Reported measurements

Task: give the experimental result for Ag (373 K).
Answer: resistivity 2.07 μΩ cm

Q: What resistivity has been measured for W (2000 K)?
A: 55.7 μΩ cm.

Q: What resistivity has been measured for Mg (bulk value from film thickness dependence, 293 K)?
A: 4.39 μΩ cm.

Q: What resistivity has been measured for W (bcc, 273 K)?
A: 5.3 μΩ cm.